formula, source, activation energy of diffusion [eV]
"Ti (β, for O, 1180 to 1303 K)", experimental, 1.6